Experimental results

By experiment, one obtains for (NH4)2Cu(SO4)2(H2O)6 (monoclinic, green light, middle principal value) a refractive index of 1.5. By experiment, one obtains for CsV(SO4)2(H2O)12 (cubic alum, violet light) a refractive index of 1.5. Measurements on TiO2 (film, optical coating) yield a refractive index of 2.4. Measurements on Er2Ge2O7 (β) yield a refractive index of 1.9. Measurements on Mg5(CO3)4(OH)2(H2O)4 (at 589 nm, hydromagnesite, middle principal value) yield a refractive index of 1.5. By experiment, one obtains for LiK2AlF6 (at 589 nm, least principal value) a refractive index of 1.4. Measurements on Na2Pt(CN)6 (middle principal value) yield a refractive index of 1.6. By experiment, one obtains for (UO2)2CO3(OH)2(H2O)4 (P21/c, at 589 nm, oswaldpeetersite, middle principal value) a refractive index of 1.7. By experiment, one obtains for H5NiF7(H2O)6 (at 589 nm, middle principal value) a refractive index of 1.4. Measurements on ZrO2 yield a refractive index of 2.2. By experiment, one obtains for CsPr(SO4)2(H2O)4 (P21/c, at 435 nm, least principal value) a refractive index of 1.5. Measurements on CaF2 (at 190 nm, 293 K) yield a refractive index of 1.5. Measurements on LuAlO3 (at 365 nm, perovskite, Ce-doped) yield a refractive index of 1.9. By experiment, one obtains for Rb4CaV10O28(H2O)11 (at 589 nm, least principal value) a refractive index of 1.8. By experiment, one obtains for Ag (at 633 nm) a refractive index of 0.067. By experiment, one obtains for AgCl (at 1-2 um wavelength) a refractive index of 2.